Laboratory data

formula	refractive index (measured)
FeSO4(H2O)4 (at 589 nm, least principal value)	1.533
FeSiF6(H2O)6 (at 589 nm, in the basal plane)	1.3638
Mg3.5Al9Si1.5O20 (P21/c, at 589 nm, sapphirine, natural crystal, about 4% of Mg replaced by Fe, middle principal value)	1.7088
Pb(UO2)(SiO4)(H2O) (at 589 nm, kasolite, least principal value)	1.9
Si (amorphous, film, at 2000 nm, 300 K)	3.7
SiO2 (at 2000 nm, quartz, along c)	1.53
SrF2 (at 1400 nm)	1.44
K2Mg(SO4)2(H2O)6 (at 589 nm, least principal value, 298 K)	1.4607
Ca2B5O9Cl(H2O) (at 589 nm, hilgardite, single listed value)	1.636
Ca(B(OH)4)2 (P-1, at 589 nm, frolovite, greatest principal value)	1.586
Na0.33Al1.67Mg0.33Si4O10(OH)2(H2O)4 (at 589 nm, montmorillonite, approximate value, least principal value)	1.488
PbSO4 (at 589 nm, anglesite, single listed value)	1.88
Ca (at 578 nm, in vacuum)	0.29
UO4(H2O)4 (at 589 nm, studtite, middle principal value)	1.555
Mg5Fe2Si8O22F2 (at 589 nm, greatest principal value)	1.623
ZnS (F-43m, at 10600 nm, zincblende)	2.25
Gd3Sc2Ga3O12 (at 1060 nm, Nd,Cr-codoped laser crystal)	1.94
GaAs (at 430 nm)	5.107
Na6Si2O7(H2O)11 (at 589 nm, least principal value)	1.502
H2(UO2)2(PO4)2(H2O)8 (at 589 nm, hydrogen-autunite, in the basal plane)	1.579
(NH4)2TiO(SO4)2 (at 589 nm, α, least principal value)	1.6
AgInTe2 (I-42d, chalcopyrite)	3.4
PbNb4O11 (at 1064.2 nm, least principal value)	2.2979
MgF2 (at 1550 nm)	1.371